Table 6. Gap of some solids
Material	$E_g$ (eV)
Be₅Ir	0
IrAs₂	1.0